composition & method & electron mobility [cm²/(V s)] \\
\hline
GaAs (film, 1e+15 carriers per cm³, n-type, MOCVD, V/III 7.5, 77 K) & experiment & 1640 \\
Si (unstrained, 298 K) & experiment & 1470 \\
VO2 (semiconducting, Hall, 300 K) & experiment & 0.53 \\
GaAs (film, 9.7e+13 carriers per cm³, n-type vapour phase epitaxial, carriers given as N_D-N_A, Hall, 295 K) & experiment & 8500 \\
SnSe0.97Br0.03 (polycrystal, 1.8e+18 carriers per cm³, n-type, nominal composition, grain-boundary limited, Hall) & experiment & 0.6 \\
GaSb (F-43m, sphalerite, 298 K) & experiment & 3000 \\
ZnO (film, 1.5e+17 carriers per cm³, undoped, sputtered on c-sapphire at 500 °C, Hall) & experiment & 4.2 \\
ZnO (hexagonal, 300 K) & experiment & 200 \\
Si (approximate, 298 K) & experiment & 1300 \\
GaAs (film, 4.7e+18 carriers per cm³, n-type, S-doped, as grown, Hall, 77 K) & experiment & 1350 \\
SnO2 (film, 2.2e+20 carriers per cm³, nominally F-doped, CVD at 250 C) & experiment & 41 \\
ZnTe (n-type, semi-insulating, unilluminated) & experiment & 73 \\
GaN (film, 1.9e+17 carriers per cm³, n-type epilayer, defective, Hall) & experiment & 331 \\
InSb (film, 3.6 um epitaxial film, approximate value, dislocation-limited, 77 K) & experiment & 80000 \\
CdTe (1.2e+14 carriers per cm³, n-type, specially heat-treated, 90 K) & experiment & 7100 \\
Ga0.47In0.53As (n = 3.46e14 cm-3 at 300 K, Hall, 77 K) & experiment & 70000 \\